Li2HgSnSe4
Band-gap energy: 1.93 eV

K2EuSiSe5
Band-gap energy: 2.0 eV